Reported measurements

[measured] UO2.002 (for O, 773 to 1053 K): activation energy of diffusion = 273 kJ/mol